Reported measurements

- Al2SiO4F2 (topaz, T12, axes 1 and 2, along ab): shear modulus (measured) 131 GPa
- As2Se3 (amorphous, glass, listed for glass transition range): shear modulus (measured) 6.9 GPa
- Co (P63/mmc, hcp): shear modulus (measured) 76 GPa
- Cr (isotropic aggregate, 293 K): shear modulus (measured) 115 GPa
- As2S3 (amorphous): shear modulus (measured) 6 GPa
- Be2B (ceramic, contains BeO and BeB2 impurities, some porosity): shear modulus (measured) 130 GPa
- NiAl (polycrystal, 298 K): shear modulus (measured) 72 GPa
- Nb (bcc): shear modulus (measured) 38 GPa
- Zn (polycrystal, 298 K): shear modulus (measured) 39 GPa
- BaF2 (Hill average of single-crystal elastic constants, 295 K): shear modulus (measured) 25 GPa
- SiO2 (stishovite): shear modulus (measured) 220 GPa
- NaCl: shear modulus (measured) 14 GPa
- Zn (polycrystal, wire): shear modulus (measured) 35 GPa
- MgSiO3 (enstatite (orthorhombic pyroxene), isotropic average, 298 K): shear modulus (measured) 76 GPa
- CaMgSi2O6 (Ca-pyroxene): shear modulus (measured) 67 GPa
- RbBr (Fm-3m, polycrystal, NaCl structure, Voigt-Reuss-Hill average of single-crystal constants, 298 K): shear modulus (measured) 6.5 GPa
- Ba: shear modulus (measured) 4.9 GPa
- Ga (273 K): shear modulus (measured) 38 GPa
- NaNO3 (nitratine, isotropic average, 298 K): shear modulus (measured) 12 GPa
- Cu (along [111]): shear modulus (measured) 30 GPa
- Th (polycrystal, approximate value, 573 K): shear modulus (measured) 26 GPa
- W (Im-3m, polycrystal, bcc): shear modulus (measured) 160 GPa
- La (isotropic aggregate, extrapolated to 0 K, averaged literature data, 0 K): shear modulus (measured) 17 GPa
- Al2SiO4F2 (topaz, T23, axes 2 and 3, along bc): shear modulus (measured) 108 GPa